In the laboratory, Nd (Im-3m, β (bcc)) shows a unit cell of a = 4.13 Å.